Ge (donor, ground state, for As) | experimental | defect level below the conduction band 14.04 meV